Reported measurements

Measurements on AgCl (approximate, for Ag) yield a Frenkel pair formation energy of 155 kJ/mol.
Measurements on AgCl (for Ag) yield a Frenkel pair formation energy of 139 kJ/mol.
Measurements on BaF2 (Fm-3m, fluorite, for F) yield a Frenkel pair formation energy of 180 kJ/mol.
Measurements on AgBr (Fm-3m, NaCl structure, for Ag) yield a Frenkel pair formation energy of 110 kJ/mol.
Measurements on AgBr (for Ag) yield a Frenkel pair formation energy of 117 kJ/mol.